Laboratory data

In the laboratory, Pb (Fm-3m, α, A1) shows a superconducting temperature of 7.196 K. In the laboratory, CeCu2Si2 (I4/mmm, ThCr2Si2 type) shows a superconducting temperature of 0.6 K. In the laboratory, ZrN (Fm-3m, rock salt) shows a superconducting temperature of 9 K. In the laboratory, Tl0.5Pb0.5Sr2CaCu2O7 (zero resistance) shows a superconducting temperature of 90 K.